Reported measurements

FeN0.098 (Fm-3m, austenite, vs alpha-Fe at room temperature; Fe with no nearest N (random-model fit), for Fe) was studied experimentally, and its isomer shift equals -0.1 mm/s.

Mg0.13Fe0.87SiO3 (Pbca, orthopyroxene, M2 site, against metallic iron at 295 K, for Fe, 295 K) was studied experimentally, and its isomer shift equals 1.13 mm/s.

As measured, Tb5Fe2B6 (vs alpha-Fe, Fe2 on R 3a site, for Fe, 80 K) is found to have an isomer shift of 0.63 mm/s.

As measured, EuCrO3 (against 151Sm (SmF3) source, for Eu, 295.5 K) is found to have an isomer shift of 0.68 mm/s.

Y3Al0.2Cr0.2Fe4.6O12 (Ia-3d, powder, garnet, against α-Fe at room temperature; octahedral (a) site, for Fe, 298 K) was studied experimentally, and its isomer shift equals 0.34 mm/s.

As measured, GdCu (Pm-3m, CsCl type, relative to Sm-doped LaAl2 source at 4.2 K, for Gd, 4.2 K) is found to have an isomer shift of -0.375 mm/s.

As measured, BaFe12O19 (P63/mmc, polycrystal, M-type hexaferrite (magnetoplumbite), 4f2 site, alpha-Fe calibration, for Fe, 298 K) is found to have an isomer shift of 0.39 mm/s.

SnO (tetragonal, relative to alpha-Sn, for Sn) was studied experimentally, and its isomer shift equals 0.7 mm/s.

OsF6 (189Os 36.2 keV transition, relative to 189Ir metal source, for Os) was studied experimentally, and its isomer shift equals -0.78 mm/s.

As measured, SbCl5 (relative to Ca121mSnO3 at 4.2 K, for Sb, 78 K) is found to have an isomer shift of -3.56 mm/s.

Rh (dilute 181Ta impurity in host metal (181W source), relative to Ta metal absorber, for Ta, 298 K) was studied experimentally, and its isomer shift equals -28.8 mm/s.

As measured, ZnFe2O4 (ceramic, against metallic iron, quenched from 1000 C, for Fe, 298 K) is found to have an isomer shift of 0.34 mm/s.

Al2Si2O5(OH)4 (kaolinite, relative to Fe metal; dilute Fe3+ impurity, typical value, for Fe, 298 K) was studied experimentally, and its isomer shift equals 0.36 mm/s.

As measured, Fe2O3 (γ, relative to metallic iron, tetrahedral Fe3+, for Fe, 298 K) is found to have an isomer shift of 0.26 mm/s.

Fe4(Fe(CN)6)3 (Turnbull's blue, low-spin Fe(II) site, relative to Fe metal, for Fe, 1.6 K) was studied experimentally, and its isomer shift equals 0 mm/s.

As measured, (NH4)2OsCl6 (189Os 36.2 keV transition, relative to 189Ir metal source, for Os) is found to have an isomer shift of 1.04 mm/s.

Fe9O3(Si6O17)(OH)5 (P21/c, deerite, vs alpha-Fe; Fe2+ doublet with splitting 2.35; natural sample, minor Mg, Al, for Fe, 375 K) was studied experimentally, and its isomer shift equals 1.08 mm/s.

As measured, Fe2TiO5 (Cmcm, pseudobrookite, relative to stainless steel, for Fe, 300 K) is found to have an isomer shift of 0.48 mm/s.

Sb2S3 (amorphous, relative to SnO2 source, for Sb, 78 K) was studied experimentally, and its isomer shift equals -12.74 mm/s.

Eu3NbO7 (powder, vs EuF3, for Eu, 298 K) was studied experimentally, and its isomer shift equals 0.895 mm/s.

As measured, FeS2 (Pa-3, powder, pyrite, relative to alpha-Fe, for Fe, 298 K) is found to have an isomer shift of 0.304 mm/s.

NaSn(OH)3 (relative to SnO2, for Sn) was studied experimentally, and its isomer shift equals 2.6 mm/s.

NpIr2 (237Np, against NpAl2, for Np, 4.2 K) was studied experimentally, and its isomer shift equals -11 mm/s.

FeSi (Pm-3m, CsCl structure, relative to alpha-Fe; metastable phase, for Fe) was studied experimentally, and its isomer shift equals 0.26 mm/s.

Cs2WS4 (against W metal at 10 K, 100.1 keV transition, for W, 10 K) was studied experimentally, and its isomer shift equals -0.03 mm/s.

As measured, FeTiO3 (ilmenite, centre shift vs Fe, octahedral Fe2+, for Fe, 298 K) is found to have an isomer shift of 1.07 mm/s.

LiFeCo3TeO8 (orthorhombic spinel-derived, tetrahedral A site, against 57Co in Rh, for Fe, 298 K) was studied experimentally, and its isomer shift equals 0.142 mm/s.

Fe3O4 (magnetite, vs alpha-Fe; stoichiometric, sextet with 34.4% of area, for Fe, 298 K) was studied experimentally, and its isomer shift equals 0.34 mm/s.

FeCl2 (relative to iron metal, for Fe, 4.2 K) was studied experimentally, and its isomer shift equals 1.16 mm/s.

FeN0.102 (austenite (fcc), vs α-Fe at RT; Fe with 1 N in first shell, m in second; ordered-structure fit, for Fe) was studied experimentally, and its isomer shift equals 0.09 mm/s.

Fe3C (Pnma, θ, relative to metallic iron, for Fe) was studied experimentally, and its isomer shift equals 0.19 mm/s.

As measured, FeN0.105 (austenite (fcc), vs α-Fe at RT; Fe with no N in first shell, n in second; ordered-structure fit, for Fe) is found to have an isomer shift of 0.05 mm/s.